Laboratory data

formula	size of the conduction band offset (measured) [eV]
SiO2 (amorphous, film, thermal oxide on silicon, with Si, SiO2's edge is higher)	3.14
(HfO2)0.408(Al2O3)0.592 (film on (-201) Ga2O3, with Ga2O3, (HfO2)0.408(Al2O3)0.592's edge is higher)	1.42
ZrO2 (film, oxide grown by PLD, with Ge, ZrO2's edge is higher)	1.79
AlSb (quantum well depth, with InAs, AlSb's edge is higher)	1.35
CdF2 (film, on Si(111), with CaF2, CaF2's edge is higher)	2.9
Ga2O3 (β, 40 nm HfO2 film on Ga2O3, assuming HfO2 tunnelling mass 0.11, with HfO2, HfO2's edge is higher, 298 K)	1.3
ZnO (ZnO nanosheets on rutile TiO2 nanowires, with TiO2, ZnO's edge is higher)	0.1
SiC (4H, with ZrO2, ZrO2's edge is higher)	1.6
Al0.48In0.52As (with Ga0.47In0.53As)	0.5
In0.04Ga0.96As (film, strained GaInAs layer on GaAs, with GaAs, GaAs's edge is higher)	0.038
Ga0.5In0.5P (film, random alloy, type I, approximate, with GaAs, Ga0.5In0.5P's edge is higher)	0.1
HfO2 (film, (100) face, ALD film on S-passivated n-GaAs, with GaAs, HfO2's edge is higher)	0.87